By experiment, one obtains for Hg5In2Te8 (elastic) a Debye temperature of 142 K.
By experiment, one obtains for Cd (P63/mmc, hcp) a Debye temperature of 150 K.
By experiment, one obtains for HfRh3 (Cu3Au type, annealed 3 h at 1700 °C, calorimetric) a Debye temperature of 400 K.
By experiment, one obtains for Pb (Debye fit to heat capacity data, calorimetric) a Debye temperature of 88 K.
Measurements on C (cubic, elastic, 0 K) yield a Debye temperature of 2239.6 K.
By experiment, one obtains for Ni (fcc, 298 K) a Debye temperature of 345 K.
Measurements on Si (low-temperature limit, calorimetric) yield a Debye temperature of 658 K.
Measurements on MgO (polycrystal, low-temperature limit, from phonon density of states) yield a Debye temperature of 935 K.
Measurements on Li0.61CoO2 (fit includes Schottky anomaly, calorimetric) yield a Debye temperature of 501 K.
By experiment, one obtains for Ir (from data near half the Debye temperature, calorimetric) a Debye temperature of 290 K.
By experiment, one obtains for Ag (from specific heat at higher temperatures, calorimetric) a Debye temperature of 217 K.
By experiment, one obtains for AgBr a Debye temperature of 145 K.
By experiment, one obtains for Zr (calorimetric, 8 K) a Debye temperature of 274 K.
Measurements on La (moderate-temperature value) yield a Debye temperature of 132 K.
By experiment, one obtains for Nb0.1Mo0.9 (calorimetric) a Debye temperature of 487.4 K.
Measurements on Ti0.9Rh0.1 (cubic, calorimetric) yield a Debye temperature of 271 K.
Measurements on AlSb (F-43m, zincblende, calorimetric, 80 K) yield a Debye temperature of 347 K.
Measurements on NaCl (calorimetric) yield a Debye temperature of 308 K.
By experiment, one obtains for ZrC (per gram-atom basis, average or preferred value, calorimetric) a Debye temperature of 649 K.
Measurements on Co (hexagonal) yield a Debye temperature of 386 K.
Measurements on YS (calorimetric) yield a Debye temperature of 358 K.
By experiment, one obtains for Au (fit at T near theta/2, calorimetric) a Debye temperature of 180 K.
By experiment, one obtains for Mg (extrapolated to 0 K, elastic, 0 K) a Debye temperature of 385.8 K.
By experiment, one obtains for CaF2 (Debye fit near T/theta = 0.3, calorimetric) a Debye temperature of 470 K.